Experimental results

## CoFe2O4 (Fd-3m, powder, spinel)
Measured results
unit cell: a = 8.395 Å

## YLiF4 (scheelite type)
Measured results
unit cell: a = 5.175 Å, c = 10.74 Å

## AuZn (286 K)
Measured results
unit cell: a = 3.151 Å

## Ca0.25Gd0.75F2.75 (cubic, cubic solid solution, stable above 1020 C)
Measured results
unit cell: a = 5.56 Å

## Sm3Ba2Mn2Cu2O12 (I4/mmm, n = 4 Ruddlesden-Popper-derived, 298 K)
Measured results
unit cell: a = 3.884 Å, c = 35.493 Å

## Cs2NaYbBr6 (Fm-3m, elpasolite (cubic K2NaAlF6 type))
Measured results
unit cell: a = 11.245 Å

## Ho(Fe0.71Mo0.29)12 (I4/mmm, ThMn12 type)
Measured results
unit cell: a = 8.572 Å, c = 4.812 Å

## BaTiO3 (orthorhombic, phase stable 183-263 K)
Measured results
unit cell: a = 3.99 Å, b = 5.669 Å, c = 5.682 Å